Values from experiment

Experiment gives Be3Al2Si6O18 (P6/mcc, at 589 nm, beryl, natural emerald variety) a birefringence of 0.006. Experiment gives Ca2SiO4 (Pnma, at 589 nm, γ, olivine type) a birefringence of 0.012. Experiment gives Be3Al2Si6O18 (beryl, aquamarine, blue gem variety) a birefringence of 0.006. Experiments find that Cu3(CO3)2(OH)2 (at 589 nm, azurite) has a birefringence of 0.106. Experiments find that Ca3(PO4)2 (α) has a birefringence of 0.003. Experiment gives CaCO3 (at 589 nm, aragonite) a birefringence of 0.15. Experiments find that CaSO4 (at 589 nm, anhydrite) has a birefringence of 0.043. Experiment gives Co3(AsO4)2(H2O)8 (at 589 nm, erythrite) a birefringence of 0.072.